Experiment gives SiO2 (coesite, 298 K) a density of 3 g/cm³.

Experiments find that SiO2 (β-quartz (low, trigonal), 298 K) has a density of 2.6 g/cm³.

Experiments find that GaSb has a density of 5.6 g/cm³.

Experiments find that BeCl2 (298 K) has a density of 1.9 g/cm³.

Experiment gives CaFe3Si2O8(OH) (Pnma, ilvaite, calculated from X-ray cell) a density of 4.1 g/cm³.

Experiments find that TaS2 (powder, trigonal) has a density of 7.1 g/cm³.

Experiments find that MgCr2O7(H2O)6 (orthorhombic) has a density of 2 g/cm³.

Experiments find that Mg2SiO4 (Imma, polycrystal, β, hot-pressed specimen, 298 K) has a density of 3.4 g/cm³.

Experiments find that MnAl2(SO4)4(H2O)22 (apjohnite) has a density of 1.8 g/cm³.

Experiment gives Al2SiO4F2 (topaz, natural, 20.37% F, 0.19% water) a density of 3.6 g/cm³.

Experiment gives Ca2SiO4 (calcio-olivine, typical value for natural mineral) a density of 3 g/cm³.

Experiment gives MnWO4 (huebnerite, specific gravity) a density of 7.1 g/cm³.

Experiments find that MnAl2O4 (Fd-3m, spinel) has a density of 4 g/cm³.

Experiment gives Sr(NO3)2 (cubic, 298 K) a density of 3 g/cm³.

Experiment gives TlCl (Pm-3m, CsCl type (B2)) a density of 7 g/cm³.

Experiments find that BaI2 (Pnma, orthorhombic) has a density of 5.2 g/cm³.